Measured properties

composition, source, unit cell
"Mn3O4 (cubic spinel (β), 1543 K)", experimental, a = 8.64 Å
"FeBr2 (P-3m1, CdI2 type)", experimental, "a = 3.74 Å, c = 6.17 Å"